Experimental results

composition, source, cohesive energy [eV per atom]
Ba (heat of sublimation to atoms), measured, 1.8
"Dy (P63/mmc, hcp)", measured, 3.04
Ag (298 K), measured, 2.82
"I (at 298.15 K or the melting point, not 0 K)", measured, 1.11
SiC (β), measured, 6.34
Mo (heat of sublimation), measured, 6.88
C (0 K), measured, 7.36
As2O5, measured, 4.32
"Be (P63/mmc, hcp)", measured, 3.34
Nb (sublimation energy), measured, 7.6
"Zn (heat of sublimation at 298 K, 298 K)", measured, 1.35
K, measured, 0.92